Experimental results

composition	activation energy of diffusion (measured) [kJ/mol]
Co (polycrystal, ferromagnetic and paramagnetic ranges, for Pt, 1354 to 1481 K)	279.3
Ti (for Nb, 1273 to 1873 K)	164.5
Th (Im-3m, β (bcc), for C)	113
Zr (α, N composition range varies with temperature, for N, 1623 to 2023 K)	238.6